Laboratory data

## Mg2SiO4 (Pnma, forsterite, mean over Mg(1) octahedron, for Mg-O, 1873 K)
Lab-measured results
bond length: 2.148 Å

## BeY2O4 (Be in coplanar 3-coordination, for Be-O)
Lab-measured results
bond length: 1.55 Å